| formula | bulk modulus [GPa], experimental |
|---|---|
| Cr (Im-3m, bcc, adiabatic, 77 K) | 191 |
| KCl (adiabatic, 300 K) | 17.8 |
| BeO (adiabatic) | 220.1 |
| Ba2FeMoO6 (I4/mmm, tetragonal double perovskite, equation-of-state fit to 4.7 GPa, pressure derivative 4, 290 K) | 190 |
| YbS (Fm-3m) | 72 |
| SiO2 (P42/mnm, stishovite, isothermal) | 284 |
| YSe | 82 |
| Ag0.9267Mg0.0733 (from (C11+2C12)/3) | 99.4 |
| EuO (Fm-3m) | 110 |
| Cu (approximate value) | 140 |
| NaCl (Fm-3m, halite) | 23 |
| P (3-coordinate) | 36 |
| K (from cubic single-crystal elastic constants, 298 K) | 3.6 |
| Nb (bcc) | 171 |
| Fe3.2Al1.6Si3.2O12 (majorite, K' assumed 4) | 164.6 |
| ZnFe2O4 (Fd-3m, franklinite, adiabatic) | 174.8 |
| SiO2 (P42/mnm, stishovite, isothermal, 298 K) | 313 |
| (Mg0.84Fe0.16)2SiO4 (wadsleyite (β), pressure derivative assumed 4) | 164 |
| B4C (ceramic) | 218 |
| MoSi2 (I4/mmm, tetragonal, about 95% dense, 5.991 g/cc) | 191.8 |
| Mg2SiO4 (Fd-3m, ringwoodite, extrapolated value) | 183 |
| CoO (polycrystal, cubic, isotropic average from single-crystal data, 293 K) | 185 |
| Al (Fm-3m, fcc) | 72.1 |
| RbF | 26.7 |
| ZnS (cubic, from single-crystal elastic constants, 293 K) | 76.5 |
| Ti (polycrystal, 293 K) | 108 |
| MgSiO3 (enstatite, isothermal) | 106 |
| CsI (Pm-3m, CsCl type, isothermal, from single-crystal elastic constants, 286 K) | 11.66 |
| NiO (bunsenite, adiabatic, 298 K) | 205 |
| Pt (Fm-3m, fcc, 300 K) | 282.7 |
| Tb (P63/mmc, hcp) | 39.9 |
| Ru (hcp) | 303 |